Experimental results

As measured, Cs2SeO4 (at 434 nm, middle principal value) is found to have a refractive index of 1.6148.
LiNbO3 (film, at 632.8 nm, epitaxial on LiTaO3, grown by melting, along c) was studied experimentally, and its refractive index equals 2.207.
Al2O3 (R-3c, at 3240 nm, sapphire) was studied experimentally, and its refractive index equals 1.704.
As measured, RbTiOAsO4 (at 633 nm, least principal value) is found to have a refractive index of 1.8294.
As measured, MgFeSi2O6 (at 589 nm, least principal value) is found to have a refractive index of 1.7117.
PbMoO4 (at 589 nm, wulfenite, in the basal plane) was studied experimentally, and its refractive index equals 2.403.
ZnS (at 1000 nm) was studied experimentally, and its refractive index equals 2.3.
HKMg2B12O21(H2O)9 (at 589 nm, kaliborite, middle principal value) was studied experimentally, and its refractive index equals 1.526.
As measured, Rb2Zn(SO4)2(H2O)6 (at 656 nm, monoclinic, middle principal value) is found to have a refractive index of 1.4859.
As measured, LiAlSi2O6 (C2/c, at 589 nm, spodumene, natural crystal, least principal value) is found to have a refractive index of 1.661.
Mg2(UO2)(CO3)3(H2O)18 (at 589 nm, bayleyite, middle principal value) was studied experimentally, and its refractive index equals 1.492.
C (Fd-3m, diamond, optical, 293 K) was studied experimentally, and its refractive index equals 2.38.
MgCrO4(H2O)7 (at 589 nm, greatest principal value) was studied experimentally, and its refractive index equals 1.568.
As measured, Na2Al24O37 (at 589 nm, β-alumina, approximate composition, in the basal plane) is found to have a refractive index of 1.67.
Ba0.54Sr0.46Nb2O6 (at 1064.2 nm, along c) was studied experimentally, and its refractive index equals 2.214.
Mn4Mg(AsO4)2(OH)4(H2O)4 (at 589 nm, akrochordite) was studied experimentally, and its refractive index equals 1.676.